Values from experiment

| formula | bond length [Å], measured |
|---|---|
| K2MnF5(H2O) (equatorial F, medium bond, for Mn-F) | 1.842 |
| KBe2(BO3)F2 (C2, for K-F) | 2.75 |